{"formula": "Am", "source": "experimental", "superconducting temperature [K]": 0.85}
{"formula": "Hg0.8Pb0.2Ba2Ca3Cu4O10", "source": "experimental", "superconducting temperature [K]": 126}
{"formula": "As0.50Ni0.06Pd0.44", "source": "experimental", "superconducting temperature [K]": 1.39}
{"formula": "Tl2Ba2Ca2Cu3O10 (optimal hole doping, oxygen excess (O10+x))", "source": "experimental", "superconducting temperature [K]": 125}
{"formula": "Pd2Sn", "source": "experimental", "superconducting temperature [K]": 0.41}
{"formula": "Bi1.85Pb0.15Sr2CaCu2O8.18", "source": "experimental", "superconducting temperature [K]": 88}
{"formula": "FeSe (monolayer, pairing temperature from gap closing, unrotated strained domains on Nb:BaTiO3/KTaO3, electron-doped 0.12 e/Fe)", "source": "experimental", "superconducting temperature [K]": 75}
{"formula": "WSi0.7", "source": "experimental", "superconducting temperature [K]": 2.84}
{"formula": "PrRu4As12 (Im-3, filled skutterudite)", "source": "experimental", "superconducting temperature [K]": 2.4}
{"formula": "Nb3Au (Pm-3n, A15, composition approximate)", "source": "experimental", "superconducting temperature [K]": 11.5}
{"formula": "V3Ga (Pm-3n, A15)", "source": "experimental", "superconducting temperature [K]": 14.6}
{"formula": "Rb0.33WO3", "source": "experimental", "superconducting temperature [K]": 2.05}